Experimental results

## Ir (from heat capacity near T = half theta, calorimetric)
Measured results
Debye temperature: 290 K

## Hf0.30Ta0.70 (Im-3m, A2 (bcc), low-temperature limit, calorimetric)
Measured results
Debye temperature: 209 K

## KCl (from heat capacity at 2.5 K, calorimetric, 2.5 K)
Measured results
Debye temperature: 235 K

## K (low-temperature value)
Measured results
Debye temperature: 91 K

## Ti0.6342Nb0.3658 (Im-3m, bcc, beta-annealed and quenched, calorimetric)
Measured results
Debye temperature: 223 K

## Ni (elastic)
Measured results
Debye temperature: 446 K

## YBa2Cu3O7 (C/T vs T^2 fit, T^2 = 0.16-36 K^2, sample with double transition, Schottky part omitted, calorimetric)
Measured results
Debye temperature: 371 K

## Dy (elastic)
Measured results
Debye temperature: 173 K